Values from experiment

CuO (C2/c, monoclinic, longer in-plane bond, for Cu-O) | experimental | bond length 1.96 Å
KMnCl3(H2O)2 (shorter Mn-Cl1' bond in octahedron, for Mn-Cl) | experimental | bond length 2.57 Å
FeSiO3 (clinopyroxene, mean over M2 octahedral site, for Fe-O) | experimental | bond length 2.224 Å
C (cubic (diamond), for C-C) | experimental | bond length 1.544 Å
K2Mo8O16 (Mo(1)-O(1), regular clusters, for Mo-O) | experimental | bond length 2.066 Å
KCaAl2F9 (mean, 6-coordinate Ca1 site, for Ca-F) | experimental | bond length 2.302 Å
FeSi2 (Cmce, OsSi2 type, shortest of several Fe-Si distances, for Fe-Si, 298 K) | experimental | bond length 2.333 Å
IF4SbF6 (tetragonal, equatorial F in IF4 cation, for I-F) | experimental | bond length 1.79 Å
VF5 (shorter of the listed distances for this pair, for V-F) | experimental | bond length 1.65 Å
MnAlF5 (Ama2, to F(1) site, for Al-F) | experimental | bond length 1.79 Å
Pd (Fm-3m, fcc, for Pd-Pd, 298 K) | experimental | bond length 2.751 Å
Cu2Al4O7 (F-43m, octahedral Cu(1) site, for Cu-O) | experimental | bond length 1.97 Å
SrSn0.75Pb2.25 (Pm-3m, Cu3Au type, site shared by Sn and Pb, composition approximate, for Sr-Pb) | experimental | bond length 3.503 Å
CuO (C2/c, tenorite, for Cu-O) | experimental | bond length 1.947 Å
Ca6(Si2O7)(SiO4)(OH)2 (dellaite, average over silicate tetrahedra, for Si-O) | experimental | bond length 1.631 Å
TlMnF4(H2O) (Mn to water oxygen, for Mn-O, 20 K) | experimental | bond length 2.21 Å